(NSF)4 (P-421c, longer of two N-S bonds, for N-S) | experimental | bond length 1.66 Å
NiPS3 (one of three inequivalent bond pairs in MS6 octahedron, for Ni-S) | experimental | bond length 2.465 Å
SiP2O7 (AI, six equal Si-O in SiO6 octahedron, Si site symmetry -3, for Si-O) | experimental | bond length 1.73 Å
Yb3Al5O12 (garnet, octahedral Al site, for Al-O) | experimental | bond length 1.935 Å
SiC (for Si-C) | experimental | bond length 1.9 Å
Eu2O3 (Mn2O3 type, for Eu-O) | experimental | bond length 2.32 Å
Co2B (I4/mcm, CuAl2 type, for Co-B) | experimental | bond length 2.147 Å
GeSe2 (monoclinic, tetrahedral metal coordination, for Ge-Se) | experimental | bond length 2.356 Å
Mg2CdCl6(H2O)12 (P31c, for Cd-Cl) | experimental | bond length 2.636 Å
LiTaO3 (R3c, longer Li-O bonds, for Li-O) | experimental | bond length 2.313 Å
Cs2SnCl6 (cubic, for Sn-Cl) | experimental | bond length 2.43 Å
AuF3 (P6122, AuF3 type, hexagonal, terminal F, for Au-F) | experimental | bond length 1.91 Å
Bi (rhombohedral, shorter of two distances, listed as at melting point, for Bi-Bi) | experimental | bond length 3.09 Å
FeBO3 (R-3c, calcite type, for B-O) | experimental | bond length 1.379 Å
GeTe (for Ge-Te) | experimental | bond length 2.85 Å
Ca (for Ca-Ca) | experimental | bond length 3.947 Å
K(HSO4)(H2SO4) (mean S-OH, protonated O, H2SO4 tetrahedra, for S-O) | experimental | bond length 1.517 Å
YbHCl (P4/nmm, PbFCl type (matlockite), for Yb-H) | experimental | bond length 2.35 Å
(NH4)2SnBr3Cl(H2O) (shorter of two Sn-Br bonds, for Sn-Br) | experimental | bond length 2.7 Å
Tl2Mo6Te6 (P63/m, Tl2Mo6Se6 type, within Mo3 triangle, for Mo-Mo) | experimental | bond length 2.65 Å
BeF2 (for Be-F) | experimental | bond length 1.54 Å
Ag3AuTe2 (I4132, petzite, longer of two Ag-Te distances, for Ag-Te) | experimental | bond length 2.95 Å
KAlSi3O8 (sanidine, mean of 9 K-O, for K-O) | experimental | bond length 2.97 Å
SrSe (Fm-3m, NaCl type, for Sr-Se) | experimental | bond length 3.12 Å